What is the band gap of barium borate? It is around 6.2 eV. Mg0.27Zn0.73O exhibits a band gap of around 3.92 eV.